Laboratory data

By experiment, one obtains for Sn (β) a heat of fusion of 7.2 kJ/mol.
By experiment, one obtains for NaI a heat of fusion of 23 kJ/mol.
Measurements on GeO2 yield a heat of fusion of 15 kJ/mol.
By experiment, one obtains for RbI a heat of fusion of 22 kJ/mol.
Measurements on BaSO4 yield a heat of fusion of 40 kJ/mol.
Measurements on BaF2 (γ) yield a heat of fusion of 23 kJ/mol.
By experiment, one obtains for N2H4 (monoclinic) a heat of fusion of 13 kJ/mol.
By experiment, one obtains for Li2SO4 a heat of fusion of 9.9 kJ/mol.